Experimental results

composition	thermal conductivity (experimental) [W/(m K)]
Pu (polycrystal, 100 K)	3
Bi2S3 (Pnma, polycrystal, total, doped with 0.5 wt% SnCl4, 323 K)	1
U (polycrystal, 873 K)	40.2
Y3Al5O12 (ceramic, Nd-doped, 298 K)	10.5